Experimental results

When Cu0.71Zn0.29 (polycrystal, 70/30 brass, annealed) is measured, the Vickers hardness is 66 kgf/mm².
When Al (polycrystal, high purity) is measured, the Vickers hardness is 24 kgf/mm².
When Cu (soft-annealed, before irradiation) is measured, the Vickers hardness is 44 kgf/mm².
Researchers measured WB (orthorhombic) and found that its Vickers hardness is 3700 kgf/mm².
Researchers measured RbH2PO4 (I-42d, KDP structure, along c) and found that its Vickers hardness is 97.6 kgf/mm².
When CoAsS (cobaltite, mean of range 948-1367) is measured, the Vickers hardness is 1179 kgf/mm².
Researchers measured KCl (Fm-3m, NaCl-type) and found that its Vickers hardness is 10.6 kgf/mm².
Researchers measured Ti0.5Nb0.5 (polycrystal, β, annealed 800 °C, water quenched) and found that its Vickers hardness is 147 kgf/mm².
When Tb (P63/mmc, (0001) face, alpha, hcp) is measured, the Vickers hardness is 80 kgf/mm².
When TaC is measured, the Vickers hardness is 1952 kgf/mm².
Researchers measured MoSi2 (polycrystal, tetragonal) and found that its Vickers hardness is 1341 kgf/mm².
When TiN (Fm-3m, NaCl type, load 0.5 N) is measured, the Vickers hardness is 1990 kgf/mm².
Researchers measured Ir0.1Pt0.9 (annealed) and found that its Vickers hardness is 120 kgf/mm².
When UAl3 (723 K) is measured, the Vickers hardness is 340 kgf/mm².
When SiC (F-43m, polycrystal, β, CVD, 1 kg load) is measured, the Vickers hardness is 2540 kgf/mm².
Researchers measured V2Ti3O9 (schreyerite) and found that its Vickers hardness is 1150 kgf/mm².
Researchers measured HfC and found that its Vickers hardness is 2913 kgf/mm².
Researchers measured B and found that its Vickers hardness is 3400 kgf/mm².
When LaB6 (polycrystal, 96.2% dense, spark plasma sintered) is measured, the Vickers hardness is 1720 kgf/mm².
When Al2O3 (ceramic, 99.8% pure extruded sheath, crept in service, 1 kg load, single indentation with cracking) is measured, the Vickers hardness is 1514 kgf/mm².
Researchers measured Ag (Fm-3m, fcc, annealed, 298 K) and found that its Vickers hardness is 25 kgf/mm².
When WC (P-6m2, (0001) face, α-WC, 50 g load) is measured, the Vickers hardness is 2165 kgf/mm².
When SiC (ceramic, commercial sintered SiC (SSiC), HV 10) is measured, the Vickers hardness is 2500 kgf/mm².
When Mo0.674Re0.326 (77 K) is measured, the Vickers hardness is 438 kgf/mm².
Researchers measured ZrB2 and found that its Vickers hardness is 2300 kgf/mm².
When BeO is measured, the Vickers hardness is 1500 kgf/mm².
Researchers measured Gd (approximate) and found that its Vickers hardness is 55 kgf/mm².
Researchers measured MgO (ceramic) and found that its Vickers hardness is 920 kgf/mm².
Researchers measured NaCl (literature value) and found that its Vickers hardness is 17 kgf/mm².
When Pd2Sn (Pnma, paolovite, 50 g load) is measured, the Vickers hardness is 380 kgf/mm².
When Cr3C2 (film, orthorhombic) is measured, the Vickers hardness is 1300 kgf/mm².
Researchers measured Fe77.5Si10B12.5 (amorphous, melt-spun wire) and found that its Vickers hardness is 935 kgf/mm².